composition	hole mobility (experimental) [cm²/(V s)]
PbTe (1.5e+19 carriers per cm³, p-type, Au-doped 1.2e-2 at.%, Hall, 77 K)	2300
InP (F-43m, zincblende)	180